{"formula": "Si3N4 (amorphous, film, LPCVD film)", "source": "experimental", "refractive index": 2}
{"formula": "LiAlFPO4 (at 589 nm, amblygonite, single value)", "source": "experimental", "refractive index": 1.6}